Reported measurements

According to lab measurements, Nd2O3 (hexagonal) has a melting point of 2320 °C.